In the laboratory, NaAlSi2O6 (polycrystal, at 589 nm, jadeite, approximate, mean value for natural gem material) shows a refractive index of 1.66.
In the laboratory, LiTaO3 (film, at 800 nm, epitaxial, in the basal plane) shows a refractive index of 2.15.
According to lab measurements, FeOOH (at 589 nm, goethite, middle principal value) has a refractive index of 2.409.
In the laboratory, Sm2(SO4)3(H2O)8 (C2/c, at 589 nm, monoclinic, middle principal value) shows a refractive index of 1.5516.
According to lab measurements, C (at 1000 nm, diamond, 300 K) has a refractive index of 2.4.
In the laboratory, Mn2SiO4 (Pnma, at 589 nm, tephroite, middle principal value) shows a refractive index of 1.807.
In the laboratory, Mg6Fe2(CO3)(OH)16(H2O)4 (at 589 nm, pyroaurite) shows a refractive index of 1.564.
According to lab measurements, Sr2SiO4 (at 589 nm, monoclinic, greatest principal value) has a refractive index of 1.758.